formula	heat capacity (measured) [J/(mol K)]
SnF2 (298.15 K)	72.4
Mg1.08Fe0.92SiO4 (olivine, 309 K)	134